{"formula": "UGa2 (P6/mmm, AlB2 type, in the basal plane)", "source": "lab-measured", "Curie-Weiss temperature [K]": 126}
{"formula": "EuO", "source": "lab-measured", "Curie-Weiss temperature [K]": 78}
{"formula": "FeS (P63/mmc, NiAs type (1C), fitted in high-temperature 1C phase)", "source": "lab-measured", "Curie-Weiss temperature [K]": -917}
{"formula": "Co0.1Mg0.9Al2O4 (Fd-3m, spinel, quenched from 1100 C)", "source": "lab-measured", "Curie-Weiss temperature [K]": -1}
{"formula": "Ce", "source": "lab-measured", "Curie-Weiss temperature [K]": -46}
{"formula": "TbSb", "source": "lab-measured", "Curie-Weiss temperature [K]": -14}
{"formula": "HoAu2Si2", "source": "lab-measured", "Curie-Weiss temperature [K]": -2.1}
{"formula": "Co", "source": "lab-measured", "Curie-Weiss temperature [K]": 1420}
{"formula": "MgMn2O4 (spinel)", "source": "lab-measured", "Curie-Weiss temperature [K]": -500}
{"formula": "ErS", "source": "lab-measured", "Curie-Weiss temperature [K]": -12}
{"formula": "Ho5Co6Sn18 (I41/acd, Tb5Rh6Sn18 type, fit above about 140 K)", "source": "lab-measured", "Curie-Weiss temperature [K]": 51}
{"formula": "Pr0.63Pb0.37MnO3 (distorted perovskite)", "source": "lab-measured", "Curie-Weiss temperature [K]": 248}